Experimental results

composition, source, shear modulus [GPa]
"Mg (P63/mmc, hcp)", experimental, 18
"Cu (cubic, isotropic average, 298 K)", experimental, 47
"FeS2 (Pa-3, pyrite, 298 K)", experimental, 126
"Eu3Fe5O12 (garnet, Hill average of single-crystal stiffnesses, 298 K)", experimental, 74
Al (rolled), experimental, 24
"Zn (polycrystal, hcp)", experimental, 37
"(ZrO2)0.92(Y2O3)0.08 (cubic, fully dense, 298 K)", experimental, 83
"Au (polycrystal, worked, 291 K)", experimental, 28
Ta, experimental, 69
"Nb (Im-3m, bcc)", experimental, 37
"Ge (Fd-3m, diamond, along [111], 298 K)", experimental, 49
"SrO (Hill average of single-crystal elastic constants, 80 K)", experimental, 64